As measured, Fe0.512Ni0.488 (50 wt% Ni) is found to have a Curie temperature of 480 °C. Y2Fe14B (tetragonal) was studied experimentally, and its Curie temperature equals 290 °C. As measured, Mn2Sb is found to have a Curie temperature of 293 °C. As measured, Fe3P (body-centred tetragonal) is found to have a Curie temperature of 443 °C. As measured, Fe0.632Ni0.301Co0.068 (austenitic, slowly cooled from 1095 C, composition converted from wt%) is found to have a Curie temperature of 220 °C. As measured, Fe (remelted in hydrogen) is found to have a Curie temperature of 774 °C. As measured, MnCo2O4 (approximate) is found to have a Curie temperature of -70 °C. Fe0.863S (pyrrhotite, natural, from shocked suevite, 0.11 at.% Ni) was studied experimentally, and its Curie temperature equals 325 °C. As measured, Mn0.848Fe2.152O4 (spinel) is found to have a Curie temperature of 313 °C. NiMnO3 (ilmenite) was studied experimentally, and its Curie temperature equals 164 °C. Mg1.5FeV0.5O4 (Fd-3m, spinel, quenched from 850 C) was studied experimentally, and its Curie temperature equals 50 °C. Fe0.9395Sn0.0605 (bcc) was studied experimentally, and its Curie temperature equals 767.5 °C. Y1.88Lu0.2Ca0.92Ge0.92Fe4.08O12 (Ia-3d, garnet, approximate) was studied experimentally, and its Curie temperature equals 190 °C. Fe (electrolytic iron, graphical method tending slightly high) was studied experimentally, and its Curie temperature equals 775 °C. As measured, NiFe0.95Ga0.30Al0.75O4 (Fd-3m, spinel) is found to have a Curie temperature of 175 °C. As measured, Ni0.75Mn0.25 (atomically ordered) is found to have a Curie temperature of 470 °C. Ni0.639Fe0.361 (approximate value, 65 wt% Ni) was studied experimentally, and its Curie temperature equals 600 °C. BaFe12O19 (ceramic) was studied experimentally, and its Curie temperature equals 450 °C. As measured, Fe2O3 (maghemite (γ)) is found to have a Curie temperature of 675 °C. As measured, Fe0.69Rh0.31 is found to have a Curie temperature of 702 °C. As measured, Ni235Cu100 (fcc, 31.5 wt% Cu, approximate formula) is found to have a Curie temperature of 20 °C. Fe0.51Ni0.49 (nominal 50% Ni by weight) was studied experimentally, and its Curie temperature equals 510 °C. NiFe2O4 (inverse spinel) was studied experimentally, and its Curie temperature equals 585 °C. As measured, FeCo (Pm-3m, ordered cubic, CsCl type) is found to have a Curie temperature of 980 °C. As measured, Mn29Zn17.5Fe107O207 is found to have a Curie temperature of 167 °C. As measured, Mg0.4Cr0.4Fe0.8O2.2 (nominal composition 40MgO-20Cr2O3-40Fe2O3 mol%) is found to have a Curie temperature of 214 °C. As measured, Co is found to have a Curie temperature of 1100 °C. As measured, NiAl0.62Fe1.38O4 (spinel) is found to have a Curie temperature of 360 °C. As measured, NiCo2O4 (spinel) is found to have a Curie temperature of 77 °C. Ni0.804Fe0.156Cr0.040 (Cr-Permalloy, converted from wt.%) was studied experimentally, and its Curie temperature equals 421 °C. As measured, NiFe1.5Ga0.5O4 (slowly cooled from 1400 C) is found to have a Curie temperature of 385 °C. As measured, Fe3Si (ordered cubic, BiF3 type, approximate) is found to have a Curie temperature of 600 °C.